compound	thermal conductivity (measured) [W/(cm K)]
Y3Al5O12 (Nd-doped, 4.2e19 cm-3, 298 K)	0.11
U (polycrystal, 373.2 K)	0.29
KCr(SO4)2(H2O)12 (cooled slowly from 70 K to 20 K, 1.99 K)	0.14
GaAs (300 K)	0.47
Bi2(SnO3)3 (ceramic, sample density 7.64 g/cm3, 339.3 K)	0.026
MgAl2O4 (fcc, 352 K)	0.2
C (Fd-3m, polycrystal, diamond, CVD film, in-plane, 99.95% 12C enriched, 298 K)	22
Ge (electrical conductivity 1000 S/cm, 298 K)	0.64
SiC (F-43m, polycrystal, β (cubic), made by pyrolysis of chlorosilanes, 21.2 K)	0.62
Cu2O (99.96% pure, large single crystal, 299.6 K)	0.056
C (diamond, CVD single crystal, 298 K)	23
AlAs (300 K)	0.8
C (diamond, synthetic, isotopically enriched, 99.9% C-12, 298 K)	30
CdS (300 K)	0.2
Co0.46Zn0.23Fe2.31O4 (formula from metal weight percentages, zero field, along [5-34], 9.9 K)	0.0059
SiC (β)	5